Measured properties

According to lab measurements, Eu (column labelled Cv in source, 298 K) has a heat capacity of 27.7 J/(mol K).
In the laboratory, CaO (298 K) shows a heat capacity of 43.16 J/(mol K).
According to lab measurements, Gd2(SO4)3(H2O)8 (296.5 K) has a heat capacity of 584.7 J/(mol K).
In the laboratory, K2CO3 (298.15 K) shows a heat capacity of 114.24 J/(mol K).
In the laboratory, LaAl2 (298 K) shows a heat capacity of 73.71 J/(mol K).
According to lab measurements, Sb2O3 (previously fused, 291 to 373 K) has a heat capacity of 113 J/(mol K).
In the laboratory, GeSe (298.15 K) shows a heat capacity of 49.88 J/(mol K).
In the laboratory, Si3N4 (ceramic, dense sintered with additives) shows a heat capacity of 98 J/(mol K).
In the laboratory, La (300 K) shows a heat capacity of 26.4 J/(mol K).
According to lab measurements, Ag2Te (298 K) has a heat capacity of 87.5 J/(mol K).
According to lab measurements, Ag (mean over 0-100 C, 273 to 373 K) has a heat capacity of 25.9 J/(mol K).
In the laboratory, Sb2O3 (298 K) shows a heat capacity of 101.4 J/(mol K).
According to lab measurements, Hf (hexagonal) has a heat capacity of 25.73 J/(mol K).
According to lab measurements, Ca2P2O7 (298 K) has a heat capacity of 187.7 J/(mol K).
According to lab measurements, Na2SO3 (P-3, 298 K) has a heat capacity of 120.25 J/(mol K).
According to lab measurements, MnF2 (298 K) has a heat capacity of 67.99 J/(mol K).